Values from experiment

[measured] KAlSi3O8 (P-1, at 589 nm, microcline, natural, Pontiskalk, greatest principal value): refractive index = 1.5243
[measured] Sr2SiO4(H2O) (at 589 nm, greatest principal value): refractive index = 1.641
[measured] Fe2O3 (R-3c, at 759 nm, hematite, along c): refractive index = 2.69
[measured] KAl2(AlSi3O10)(OH)2 (at 589 nm, muscovite, slow axis in cleavage plane, typical specimen): refractive index = 1.5997
[measured] CsI (at 35840 nm, 297 K): refractive index = 1.6921
[measured] KCl (at 580 nm): refractive index = 1.4908
[measured] Cu (at 207 nm): refractive index = 1.04
[measured] CaAl2Si7O18(H2O)7 (at 589 nm, stilbite, mineral, anisotropic): refractive index = 1.5